formula & method & resistivity [μΩ cm] \\
\hline
Be (99.99 wt% pure, along c, 190 K) & experiment & 1.2 \\
Co2Si (film, approximate, sintered at 300-500 C) & experiment & 70 \\
SmFeAsO (300 K) & experiment & 3000 \\
Be (P63/mmc, hcp) & experiment & 3 \\